Experimental results

## W (Im-3m, polycrystal, bcc, powder-sintered, density 18.780 g/cm3)
Measured results
transverse speed of sound: 2.9 km/s

## FeS2 (pyrite)
Measured results
transverse speed of sound: 5.5 km/s

## YBa2Cu3O7 (ceramic, 300 K)
Measured results
transverse speed of sound: 2.6 km/s

## MgAl2O4 (isotropic average from single-crystal moduli, 1000 K)
Measured results
transverse speed of sound: 5.3 km/s

## Fe3Si (along [111], 293 K)
Measured results
transverse speed of sound: 3.1 km/s

## SiO2 (quartz, slow shear wave, along a)
Measured results
transverse speed of sound: 3.3 km/s

## CaTiO3 (perovskite, isotropic average from elastic moduli, 298 K)
Measured results
transverse speed of sound: 5.1 km/s

## SiO2 (quartz, BC-cut, hypersound at 1 GHz, along BC-cut direction, 140 K)
Measured results
transverse speed of sound: 5 km/s

## CaF2 (fluorite, along [100], 293 K)
Measured results
transverse speed of sound: 3.3 km/s

## CaSO4 (anhydrite)
Measured results
transverse speed of sound: 3.4 km/s

## MgO (Fm-3m, polycrystal, rock salt)
Measured results
transverse speed of sound: 6 km/s

## Ge (along [001], 77 K)
Measured results
transverse speed of sound: 3.6 km/s

## InP (F-43m, zincblende, TA1 mode, along [110])
Measured results
transverse speed of sound: 2.2 km/s

## SiO2 (amorphous, fused quartz, 298 K)
Measured results
transverse speed of sound: 3.7 km/s

## Ge (polarised along [1-10], along [110], 293 K)
Measured results
transverse speed of sound: 2.8 km/s

## Mg0.8Fe0.2SiO3 (orthopyroxene, 298 K)
Measured results
transverse speed of sound: 4.7 km/s

## Hg2I2 (along [110])
Measured results
transverse speed of sound: 0.25 km/s

## Hg2Cl2 (tetragonal, isotropic Hill average from single-crystal elastic constants, 298 K)
Measured results
transverse speed of sound: 0.98 km/s

## AgBr (polarized along [1-10], along [110], 293 K)
Measured results
transverse speed of sound: 1.3 km/s

## RbMnF3 (Pm-3m, perovskite, Hill average of measured single-crystal constants, 300 K)
Measured results
transverse speed of sound: 2.8 km/s

## Nb (fast transverse mode, cryogenic temperature, along [110])
Measured results
transverse speed of sound: 2.6 km/s

## SiO2 (quartz, isotropic polycrystalline average)
Measured results
transverse speed of sound: 4.1 km/s

## Nb (quasi-isotropic, 298 K)
Measured results
transverse speed of sound: 2.1 km/s

## CaMgSi2O6 (diopside, displacement along [1-10], along [110])
Measured results
transverse speed of sound: 3.9 km/s

## Na0.76Ca0.24Al1.24Si2.76O8 (plagioclase, displacement along [010], along [101])
Measured results
transverse speed of sound: 3.1 km/s

## Mg2SiO4 (spinel, isotropic average from elastic moduli, 298 K)
Measured results
transverse speed of sound: 5.8 km/s

## GaAs (cubic)
Measured results
transverse speed of sound: 3 km/s

## Be (polycrystal, sintered)
Measured results
transverse speed of sound: 9 km/s

## Na0.71Ca0.29Al1.29Si2.71O8 (plagioclase, displacement along [100], along [011])
Measured results
transverse speed of sound: 3.3 km/s

## Fe
Measured results
transverse speed of sound: 3.3 km/s

## KMgF3 (polycrystal, perovskite structure)
Measured results
transverse speed of sound: 3.9 km/s

## U
Measured results
transverse speed of sound: 2 km/s